Laboratory data

Researchers measured HgTe (F-43m, zincblende, 77 K) and found that its unit cell is a = 6.461 Å. When Ce0.9Co4Sb10.2Sn1.8 (Im-3, filled skutterudite) is measured, the unit cell is a = 9.074 Å. When Sr(Ni0.5Mo0.5)O3 (perovskite type, tetragonal) is measured, the unit cell is a = 3.924 Å, c = 3.947 Å. Researchers measured NdTe (Fm-3m, NaCl type) and found that its unit cell is a = 6.282 Å.